Reported measurements

## Mg3N2
Experimental results
standard entropy: 91.6 J/(mol K)

## HgO (red, orthorhombic, 298 K)
Experimental results
standard entropy: 70.29 J/(mol K)

## BeAl2O4 (chrysoberyl, 298.15 K)
Experimental results
standard entropy: 66.3 J/(mol K)

## MnTe2 (298 K)
Experimental results
standard entropy: 145 J/(mol K)

## CeO2 (298 K)
Experimental results
standard entropy: 61.5 J/(mol K)

## Ce3S4 (cubic, 298 K)
Experimental results
standard entropy: 255.2 J/(mol K)

## BaCl2 (298.15 K)
Experimental results
standard entropy: 125.52 J/(mol K)

## CaMgSi2O6 (diopside, 298 K)
Experimental results
standard entropy: 142.93 J/(mol K)